## FeO(OH) (lepidocrocite)
Measured results
unit cell: a = 3.87 Å, b = 12.53 Å, c = 3.07 Å

## Ge(SeO3)2 (α, monoclinic)
Measured results
unit cell: a = 5.06 Å, b = 6.78 Å, c = 7.29 Å

## Na4OBr2 (I4/mmm, anti-K2NiF4 type)
Measured results
unit cell: a = 4.52 Å, c = 14.91 Å

## NiSeO3(H2O)2 (ahlfeldite)
Measured results
unit cell: a = 7.52 Å, b = 8.75 Å, c = 6.45 Å

## NiCr2O4 (tetragonally distorted spinel)
Measured results
unit cell: c = 8.45 Å

## Pb3Bi2S6 (lillianite)
Measured results
unit cell: a = 13.54 Å, b = 20.45 Å, c = 4.1 Å

## Ba2NaOsO6 (Fm-3m)
Measured results
unit cell: a = 8.29 Å

## Ti5Te4 (I4/m, Ti5Te4 type, tetragonal)
Measured results
unit cell: a = 10.16 Å, c = 3.77 Å

## Cr3P (I-4, tetragonal)
Measured results
unit cell: a = 9.19 Å, c = 4.56 Å

## ErFe11Ti (I4/mmm, ThMn12 type)
Measured results
unit cell: a = 8.5 Å, c = 4.79 Å

## CsAlSiO4 (ABW zeolite)
Measured results
unit cell: a = 8.91 Å, b = 9.44 Å, c = 5.43 Å

## Mo2GaC (211 MAX phase)
Measured results
unit cell: a = 3.01 Å, c = 13.18 Å

## SbCl3
Measured results
unit cell: a = 8.11 Å, b = 9.42 Å, c = 6.31 Å

## CdCr2Se4 (Fd-3m, spinel)
Measured results
unit cell: a = 10.76 Å

## CdAl2S4 (Fd-3m, spinel, high-pressure phase, made at 4.5 GPa and 400 C)
Measured results
unit cell: a = 10.24 Å

## ZrOs2 (P63/mmc, C14)
Measured results
unit cell: a = 5.18 Å, c = 8.51 Å

## Ho2S(SiO4) (orthorhombic)
Measured results
unit cell: a = 6.06 Å, b = 6.9 Å, c = 10.65 Å

## ThB6 (cubic)
Measured results
unit cell: a = 4.11 Å

## Na2MnAlF7 (P3121, trigonal weberite)
Measured results
unit cell: a = 7.26 Å, c = 17.96 Å

## YbNi4B (P6/mmm, 298 K)
Measured results
unit cell: c = 6.91 Å

## Fe5H2(PO4)4(H2O)4 (hureaulite type, 173 K)
Measured results
unit cell: a = 17.49 Å, b = 9.04 Å, c = 9.35 Å

## NaCeS2 (Fm-3m, NaCl type, cations statistically distributed)
Measured results
unit cell: a = 5.83 Å

## ErFe1.85V0.15H3.9 (Fd-3m, powder, MgCu2 type)
Measured results
unit cell: a = 7.88 Å

## CuPbBi11S18 (pekoite)
Measured results
unit cell: a = 11.32 Å, b = 33.5 Å, c = 3.99 Å

## Na8(SO4)(H2O)3Al6Si6O24 (cancrinite type)
Measured results
unit cell: a = 12.67 Å, c = 5.17 Å

## Mg1.2Fe1.6Ti0.2O4 (Fd-3m, polycrystal, spinel, slowly cooled from 1200 C)
Measured results
unit cell: a = 8.38 Å

## AuSb2 (Pa-3, C2 (pyrite type))
Measured results
unit cell: a = 6.64 Å

## Hg5Ga2Te8 (F-43m, ordered vacancy, 300 K)
Measured results
unit cell: a = 12.47 Å

## Li2Cs4Ge2S5(S2)Cl2 (orthorhombic)
Measured results
unit cell: a = 7.15 Å, b = 14.3 Å, c = 19.84 Å

## NiO (powder, pseudocubic cell, slight rhombohedral distortion neglected, near-stoichiometric, 298 K)
Measured results
unit cell: a = 4.18 Å

## InAlCoO4 (R-3m, (1,1)-type)
Measured results
unit cell: c = 25.74 Å

## Sb2MgO4 (tetragonal)
Measured results
unit cell: a = 8.46 Å, c = 5.92 Å